Reported measurements

formula	elastic constant C11 (experimental) [GPa]
TiO2 (P42/mnm, rutile, adiabatic, 298 K)	271.4
Al2BeO4 (chrysoberyl, 298 K)	527.7
GaSe	103
CsI (Pm-3m, CsCl type, adiabatic, 298 K)	24.46